Measured properties

Li (isothermal) | lab-measured | bulk modulus 11.556 GPa
CeO2 (powder, cerianite, isothermal, pressure derivative assumed 4) | lab-measured | bulk modulus 230 GPa
Ca5(PO4)3(OH) (hydroxyapatite) | lab-measured | bulk modulus 89 GPa
InN (P63mc, wurtzite, adiabatic, derived from measured elastic constants, 300 K) | lab-measured | bulk modulus 140 GPa